composition & method & zone-centre LO phonon [cm⁻¹] \\
\hline
BaSe & experiment & 156 \\
Si (diamond, approximate, crystalline part of partially crystalline layers) & experiment & 520 \\
Hg0.89Mn0.11Te (F-43m, zincblende, HgTe-like mode of mixed crystal, 77 K) & experiment & 137 \\
InAs & experiment & 240 \\
InP (ZnS structure) & experiment & 351 \\